compound	unit cell (lab-measured)
CsAl3Mo9P11O59 (hexagonal)	a = 16.989 Å, c = 11.866 Å
Cu2.6Mo6Se8 (rhombohedral Chevrel phase)	a = 10.001 Å, c = 10.746 Å
W16Ni3C6 (P63/mmc, κ-carbide)	a = 7.818 Å, c = 7.818 Å
Cs2Al(NO3)5 (P3121)	a = 11.16 Å, c = 10.02 Å
LiDy(SO4)2 (P42/mnm, powder, tetragonal)	a = 7.597 Å, c = 5.506 Å
AuIn0.7Sb0.3 (P63/mmc, NiAs type, quenched high-temperature phase)	a = 4.301 Å, c = 5.535 Å
Ca4CuMn2O9 (modulated composite structure with two c repeats)	a = 9.195 Å
Na2CO3 (powder, γ, 503 K)	a = 8.942 Å, b = 5.251 Å, c = 6.12 Å
Li3Zn2SbO6 (powder)	a = 5.259 Å, b = 9.036 Å, c = 5.209 Å
CrSi2 (hexagonal)	a = 4.428 Å, c = 6.363 Å
UO3(H2O)2 (paraschoepite)	a = 14.12 Å, b = 16.83 Å, c = 15.22 Å
BaZrO3 (perovskite, cubic or pseudocubic cell, 299 K)	a = 4.193 Å
Na2CsP3O9(H2O)2	a = 11.393 Å, b = 13.188 Å, c = 7.622 Å
Li0.42Zn0.27Ti0.11Mn0.1Fe2.1O4 (Fd-3m, ceramic, spinel, sintered at 900 C, no glass added)	a = 8.349 Å
HfC0.7 (298 K)	a = 4.634 Å
Ca2Al2.83Fe0.03Mn0.14Si3O12(OH) (zoisite, natural, 298 K)	a = 16.199 Å, b = 5.565 Å, c = 10.038 Å